When BeAl2O4 (Cr3+ doped, in 700-830 nm laser band, along b) is measured, the refractive index is 1.748.
When ZnO (at 589 nm) is measured, the refractive index is 1.99.
Researchers measured SrMoO4 (I41/a, scheelite) and found that its refractive index is 1.94.
When Te (film, at 260 nm) is measured, the refractive index is 1.26.
Researchers measured KH2PO4 (I-42d, at 1064 nm, in the basal plane, 298 K) and found that its refractive index is 1.494.
Researchers measured K2H2P2O6(H2O)3 (at 589 nm, greatest principal value, 298 K) and found that its refractive index is 1.487.
When RbGa(SO4)2(H2O)12 (at 656 nm, alum, relative to air, 286 to 288 K) is measured, the refractive index is 1.4633.
Researchers measured SiO2 (at 589 nm, coesite, monoclinic) and found that its refractive index is 1.599.
When Mg3Mn3B2O10 (at 589 nm, pinakiolite, greatest principal value) is measured, the refractive index is 2.065.
When CsCl (at 300 nm) is measured, the refractive index is 1.712.
Researchers measured SiO2 (at 589 nm, low (α) tridymite, mean over directions) and found that its refractive index is 1.47.
When Ge (at 10000 nm, approximate value, near 1000 cm-1, 298 K) is measured, the refractive index is 4.